Measured properties

[experimental] WSi2 (100 g load, 293 K): microindentation hardness = 1090 kgf/mm²
[experimental] Cr3C2 (50 g load): microindentation hardness = 1300 kgf/mm²
[experimental] In0.094Ga0.906As (load 50 g, extrapolated to crack-free impressions): microindentation hardness = 703.9 kgf/mm²
[experimental] Cr2N (hexagonal): microindentation hardness = 1571 kgf/mm²
[experimental] Nb3B2 (load 50 g): microindentation hardness = 2290 kgf/mm²
[experimental] Mo (film, deposited at 804 °C, grain size 19 um): microindentation hardness = 186 kgf/mm²
[experimental] ThS (ceramic, 20 g load, sintered then annealed): microindentation hardness = 363 kgf/mm²
[experimental] NiAs (niccolite, natural mineral, mean value): microindentation hardness = 392 kgf/mm²
[experimental] Mn0.574Zn0.354Fe2.072O4 (ceramic, hot isostatically pressed, grain size 200 um, 298 K): microindentation hardness = 620 kgf/mm²
[experimental] Nb3B4 (Immm, D7b, orthorhombic, 50 g load): microindentation hardness = 2290 kgf/mm²
[experimental] TaB: microindentation hardness = 3130 kgf/mm²
[experimental] Al2O3 (R-3c, α, corundum, on plane perpendicular to optic axis): microindentation hardness = 1880 kgf/mm²
[experimental] HfC (cubic): microindentation hardness = 2910 kgf/mm²
[experimental] YbB6 (load 100 g): microindentation hardness = 2660 kgf/mm²
[experimental] TaB2 (P6/mmm, AlB2 type): microindentation hardness = 1700 kgf/mm²
[experimental] TiC (load 30 g): microindentation hardness = 2988 kgf/mm²
[experimental] TiSi2 (orthorhombic): microindentation hardness = 620 kgf/mm²
[experimental] TaC0.99 (load 50 g): microindentation hardness = 1720 kgf/mm²
[experimental] WC (ceramic, 50-100 g load, hot-pressed and annealed, carbidized at 1800-1850 C): microindentation hardness = 2450 kgf/mm²
[experimental] MnSiO3 (rhodonite): microindentation hardness = 750 kgf/mm²
[experimental] VC (face-centred cubic): microindentation hardness = 2950 kgf/mm²
[experimental] Au (20 g load, 30 s dwell, 293 K): microindentation hardness = 67.3 kgf/mm²
[experimental] Ta3B4 (load 50 g): microindentation hardness = 3350 kgf/mm²
[experimental] Cr3C2 (orthorhombic, 50 g load): microindentation hardness = 1300 kgf/mm²
[experimental] Cr4B (50 g load): microindentation hardness = 1240 kgf/mm²
[experimental] GdB4: microindentation hardness = 1900 kgf/mm²
[experimental] Cr7C3: microindentation hardness = 2100 kgf/mm²
[experimental] AgAlSe2 (10 and 20 g loads): microindentation hardness = 160 kgf/mm²
[experimental] Ca2SiO4: microindentation hardness = 980 kgf/mm²
[experimental] Zr0.67Y0.58Pr0.08O2.33 (Fm-3m, cubic fluorite): microindentation hardness = 1499 kgf/mm²
[experimental] SiC (α, hexagonal): microindentation hardness = 3350 kgf/mm²
[experimental] LaB6 (120 g load): microindentation hardness = 2500 kgf/mm²